formula	elastic constant C11 (experimental) [GPa]
Ca3Al2(SiO4)1.74(H4O4)1.28 (hibschite, garnet, 298 K)	187
KCl (898 K)	22
HIO3 (α, constant electric field)	30
TiB2 (P6/mmm, hexagonal)	660
CaCO3 (R-3c, calcite, 298 K)	146
CoSi2 (298 K)	225
GaSb (F-43m, zincblende, 298 K)	88
Sn (semiconducting form)	69